Experiments find that PbS (majority carrier, lightly doped, 300 K) has an electron mobility of 600 cm²/(V s).

Experiments find that GaAs (film, 7.3e+14 carriers per cm³, n-type, unintentionally doped epilayer, 77 K) has an electron mobility of 152000 cm²/(V s).